Measured properties

[experimental] SiV3 (highest measured value): superconducting temperature = 16.9 K
[experimental] YBa2Cu3O6.94 (twinned, transition width 0.8 K): superconducting temperature = 91.4 K
[experimental] V3Au (Pm-3n, A15, partly disordered, order parameter S = 0.8): superconducting temperature = 0.7 K
[experimental] Nd0.41Er0.59Ba2Cu3O7 (O7-delta, delta unspecified; oxygenated at 460 °C): superconducting temperature = 89 K
[experimental] Ta (zero magnetic field): superconducting temperature = 4.483 K
[experimental] LiTi2O4 (Fd-3m, spinel): superconducting temperature = 12.5 K
[experimental] YBa2Cu3O6.7: superconducting temperature = 65 K
[experimental] NbC0.878 (powder, cubic): superconducting temperature = 3.5 K
[experimental] Y2Ba5Cu8O17 (Pmm2, maximum Tc, oxygen content 17-δ): superconducting temperature = 105 K
[experimental] Sn (film): superconducting temperature = 4.1 K
[experimental] Si0.206V0.794 (Pm-3n, A15): superconducting temperature = 14.5 K
[experimental] Nb3Ge (film): superconducting temperature = 23.6 K
[experimental] In (face-centred tetragonal): superconducting temperature = 3.405 K
[experimental] Ti0.92Rh0.08 (cubic): superconducting temperature = 3.5 K
[experimental] Bi2Sr2CaCu2O8 (film, 2212, thick film): superconducting temperature = 85 K
[experimental] Nb3Au (Pm-3n, A15): superconducting temperature = 10.8 K